composition	transverse speed of sound (experimental) [m/s]
SiO2 (amorphous, from surface SV wave, 10 MHz, 293 K)	3780
SiO2 (quartz, BC-cut, thickness shear mode, along BC-cut plate normal)	5000
Al23O27N5 (Fd-3m, polycrystal, γ-AlON, cubic spinel structure)	6040
SiO2 (quartz, T2 branch, hypersonic, 12.4 GHz, in the basal plane)	3570
Ir	3050
Be (hexagonal, polarised parallel to c, in the basal plane)	9380
Ce (Fm-3m, fcc (A1))	1330
Cu (Fm-3m, fcc)	2320
Zn4Si2O7(OH)2(H2O) (hemimorphite, single observed shear mode, near a-c plane; along = direction cosines, along [0.817,-0.008,-0.576], 298 K)	2940
Mo (Im-3m, polycrystal, bcc)	3500
Mg	3090
TeO2 (paratellurite, polarised [1-10], from elastic constants and density, along [110])	616